Bandgap
- CdSe0.4Te0.6: 1.4 eV
- Cu₃AsSe₄ (I-42m): 0.88 eV